Laboratory data

- H2O (ice, below the melting point, from -20 C): linear thermal expansion coefficient (measured) 51 10⁻⁶/K